CaAl2Si2O8 (anorthite, wet conditions, oxygen transported as water, for O) by measurement -> activation energy of diffusion 110 kJ/mol
U (for Co, 1056 to 1262 K) by measurement -> activation energy of diffusion 52.63 kJ/mol
Cu (dilute, for Fe) by measurement -> activation energy of diffusion 217 kJ/mol
Ni0.992Nb0.008 (for Ni, 1303 to 1503 K) by measurement -> activation energy of diffusion 254.6 kJ/mol